Experimental results

Measurements on Nb0.455N0.545 (film, hexagonal) yield a unit cell of a = 5.19 Å, c = 10.38 Å. By experiment, one obtains for Ti5Ge3 (P63/mcm, D8_8) a unit cell of a = 7.56 Å, c = 5.23 Å. By experiment, one obtains for H2O (ice Ih (hexagonal)) a unit cell of a = 4.48 Å. Measurements on Nd2PbSe4 (β, tetragonal) yield a unit cell of a = 8.21 Å, c = 11.2 Å. By experiment, one obtains for EuB6 (polycrystal) a unit cell of a = 4.18 Å. By experiment, one obtains for K2Se(S2O3)2(H2O)1.5 (orthorhombic) a unit cell of a = 20.18 Å, b = 9.21 Å, c = 12.24 Å. By experiment, one obtains for ZnS (P63mc, wurtzite) a unit cell of a = 3.81 Å, c = 6.26 Å. Measurements on TiPt (Pm-3m, B2) yield a unit cell of a = 3.19 Å. By experiment, one obtains for WCl4 (orthorhombic) a unit cell of a = 8.07 Å, b = 8.89 Å. By experiment, one obtains for Ni75.26Al23.77B0.97 (Pm-3m, powder, L1_2, annealed, 298 K) a unit cell of a = 3.58 Å. Measurements on Tm4Os7Ge6 (Im-3m, U4Re7Si6 type) yield a unit cell of a = 8.28 Å. Measurements on LaSrCuO4 (I4/mmm, K2NiF4 type) yield a unit cell of a = 3.77 Å, c = 13.27 Å. By experiment, one obtains for Sr2CoTaO6 (double perovskite) a unit cell of a = 7.93 Å. By experiment, one obtains for Li3Sb (α) a unit cell of a = 4.71 Å, c = 8.33 Å. Measurements on Xe (Fm-3m, fcc, 88 K) yield a unit cell of a = 6.25 Å. Measurements on TlTl(CrO4)2 (Pnma setting, mixed-valence Tl(I)Tl(III)) yield a unit cell of a = 14.67 Å, b = 5.72 Å, c = 8.64 Å.